[experimental] SiC (ceramic, hot isostatically pressed, 0% open porosity): Young's modulus = 450 GPa